Values from experiment

Ag (for O) was studied experimentally, and its diffusion prefactor D0 equals 0.0027 cm²/s.
As measured, Be (P63/mmc, hcp, for Be, in the basal plane) is found to have a diffusion prefactor D0 of 0.5 cm²/s.
Pt (dilute, for Pt) was studied experimentally, and its diffusion prefactor D0 equals 0.22 cm²/s.
As measured, Co0.698Ni0.302 (for Ni, 1321 to 1519 K) is found to have a diffusion prefactor D0 of 0.67 cm²/s.
As measured, Fe (Fm-3m, polycrystal, γ, Armco iron, volume diffusion, undeformed, for Cu, 1223 to 1323 K) is found to have a diffusion prefactor D0 of 1.4 cm²/s.
As measured, Be (for Ag, 923 to 1173 K) is found to have a diffusion prefactor D0 of 1.8 cm²/s.
V (intrinsic diffusion coefficient, for Nb, 1677 to 2023 K) was studied experimentally, and its diffusion prefactor D0 equals 0.086 cm²/s.
Fe (Fm-3m, γ (fcc), for N) was studied experimentally, and its diffusion prefactor D0 equals 0.2 cm²/s.
As measured, Ni64In36 (P63/mmc, B8_2, for Ni, along c) is found to have a diffusion prefactor D0 of 108 cm²/s.
As measured, GaAs (for Mg, 700 to 1250 K) is found to have a diffusion prefactor D0 of 0.026 cm²/s.
As measured, Cu2Te (α, for Ag) is found to have a diffusion prefactor D0 of 2.4 cm²/s.
As measured, Fe0.945Si0.055 (for Fe, 1013 to 1373 K) is found to have a diffusion prefactor D0 of 7.2 cm²/s.
Ni (dilute solute, chemical diffusion, for W) was studied experimentally, and its diffusion prefactor D0 equals 11 cm²/s.
As measured, InP (for Au, 873 to 1093 K) is found to have a diffusion prefactor D0 of 1.32e-05 cm²/s.
Ge (for Ge, 1039 to 1201 K) was studied experimentally, and its diffusion prefactor D0 equals 7.8 cm²/s.
As measured, Co (for Zn, 1081 to 1396 K) is found to have a diffusion prefactor D0 of 0.12 cm²/s.
As measured, Si (positive vacancy component, for Al) is found to have a diffusion prefactor D0 of 2480 cm²/s.
As measured, V (α, for H, 163 to 403 K) is found to have a diffusion prefactor D0 of 0.00044 cm²/s.
As measured, SiO2 (amorphous, film, for B) is found to have a diffusion prefactor D0 of 3e-06 cm²/s.
Nb (dilute limit, for T) was studied experimentally, and its diffusion prefactor D0 equals 0.00044 cm²/s.
As measured, GaAs (for Mn, 1000 to 1300 K) is found to have a diffusion prefactor D0 of 0.65 cm²/s.
Hf (polycrystal, β, for Hf, 2068 to 2268 K) was studied experimentally, and its diffusion prefactor D0 equals 0.0012 cm²/s.
As measured, Fe (γ, for H, 1184 to 1667 K) is found to have a diffusion prefactor D0 of 0.018 cm²/s.
As measured, Si (for As) is found to have a diffusion prefactor D0 of 0.058 cm²/s.